Measured properties

compound, source, bond length [Å]
"K8Nb7P7O39 (P-1, shortest at P6 site, average structure of modulated phase, for P-O, 293 K)", experimental, 1.5
"S (P212121, α-S18 (endo-cyclo-S18), orthorhombic, mean over the ring, for S-S, 298 K)", experimental, 2.1
"Tl0.5Pb0.5Sr2CuO5 (P4/mmm, tetragonal 1201, for Sr-O)", experimental, 2.6
"Ti3P (Ti3P type (tP32), shortest Ti-Ti distance, for Ti-Ti)", experimental, 2.8
"Ba2BiDyO6 (Fm-3m, ordered perovskite, for Dy-O)", experimental, 2.2
"Pb(Sc0.6667W0.3333)O3 (average over mixed Sc/W sites, PDF peak position, 20 K and 290 K data, for Sc/W-O)", experimental, 2.1
"Li2Ca2P6O18(H2O)8 (P-1, shortest of seven Ca-O distances, for Ca-O)", experimental, 2.3
"Mo3Sb7 (Ir3Ge7 type, shortest Sb2-Sb2 contact, between neighbouring cubes, for Sb-Sb)", experimental, 2.9
HfH2 (for Hf-H), experimental, 2
"CsSc0.70Br3 (P63/mmc, CsNiCl3 type, for Sc-Sc)", experimental, 3.2
"Mg2SiO4 (Fd-3m, γ-spinel, mean, tetrahedral Si, for Si-O)", experimental, 1.7
"ScCl (R-3m, interlayer, for Sc-Sc)", experimental, 3.2
"CaMgSi2O6 (C2/c, diopside, average, for Ca-O)", experimental, 2.5
"Mn3(Co(CN)6)2(H2O)13 (Fm-3m, for C-N)", experimental, 1.1
"La0.5Ca0.5MnO3 (Pnma, powder, orthorhombic perovskite, shortest Mn-O(2) bond, nominal composition, for Mn-O, 300 K)", experimental, 1.9
"HgI2 (β, for Hg-I)", experimental, 2.6
"MoS2 (R3m, α-MoS2 type (rhombohedral, C27), for Mo-S)", experimental, 2.4
"In(OH)3 (Im-3, skutterudite-type, for O-H)", experimental, 1
"Li22Si5 (F-43m, for Li-Li)", experimental, 2.7
"In2O3 (Ia-3, bixbyite, In(2) d site, longest of three pairs, for In-O)", experimental, 2.2
"Mn8O10Cl3 (I4/mmm, tetragonal, Mn(2) site, shorter distance, for Mn-O, 298 K)", experimental, 1.8
"MgSiO3 (perovskite, for Si-O)", experimental, 1.8
ZnTe (for Zn-Te), experimental, 2.6
"YBa2Cu3O7 (orthorhombic, chain Cu to bridging O, shortest Cu-O, average of several refinements, for Cu-O)", experimental, 1.8
KF (for K-F), experimental, 2.7
"KAu(CN)2 (R-3, for C-N)", experimental, 1.2
"KIr(NO)Cl5(H2O) (Cl trans to NO, for Ir-Cl)", experimental, 2.3
"TiO2 (rutile type, the other two bonds of the octahedron, for Ti-O)", experimental, 2
"SmTaO4 (C2/c, shortest of three distances, for Ta-O)", experimental, 1.8
"LiZn2Mo3O8 (within Mo3 cluster, for Mo-Mo)", experimental, 2.6
"Pd (ccp, for Pd-Pd)", experimental, 2.8
"Ba3Cu2O4Cl2 (Pmma, Cu2 site, for Cu-Cl, 127 K)", experimental, 2.6